Laboratory data

In the laboratory, HgBr2 (orthorhombic) shows a melting point of 511 K. According to lab measurements, WOCl4 (tetragonal) has a melting point of 483 K. In the laboratory, W shows a melting point of 3640 K. In the laboratory, TlF shows a melting point of 599 K. According to lab measurements, Ga2Te3 (F-43m, sphalerite) has a melting point of 1060 K. According to lab measurements, Bi2Te3 (congruent) has a melting point of 858 K. In the laboratory, PbF2 (cubic) shows a melting point of 1100 K. In the laboratory, InP shows a melting point of 1340 K. In the laboratory, ZnO (P63mc, wurtzite) shows a melting point of 2300 K. According to lab measurements, NiAl3 (incongruent, peritectic) has a melting point of 1130 K. According to lab measurements, Cu5Gd (incongruent) has a melting point of 1200 K. According to lab measurements, CaNa4(P3O9)2 (congruent) has a melting point of 1010 K. In the laboratory, Mn shows a melting point of 1520 K. According to lab measurements, Rh has a melting point of 2230 K. In the laboratory, TiO2 (P42/mnm, rutile) shows a melting point of 2100 K. In the laboratory, Zn (hcp) shows a melting point of 693 K.